Experimental results

Tb (P63/mmc, α, hcp, isothermal) | measured | bulk modulus 39.9 GPa
Zr (adiabatic) | measured | bulk modulus 94.5 GPa
NaAlSiO4 (Pnma, calcium ferrite type, K' = 4.1, compression to 40 GPa) | measured | bulk modulus 220 GPa
NaCl (298 K) | measured | bulk modulus 25.1 GPa
MgSiO3 (perovskite, isothermal) | measured | bulk modulus 263 GPa
Sn (polycrystal, 293 K) | measured | bulk modulus 58.21 GPa
Yb (300 K) | measured | bulk modulus 13.5 GPa
Ag0.9683Sn0.0317 (from (C11+2C12)/3) | measured | bulk modulus 101.8 GPa
SnO2 (ZrO2 type) | measured | bulk modulus 259 GPa
HgSe (F-43m, zincblende) | measured | bulk modulus 50 GPa
K2CrO4 | measured | bulk modulus 26 GPa
Bi (300 K) | measured | bulk modulus 31.5 GPa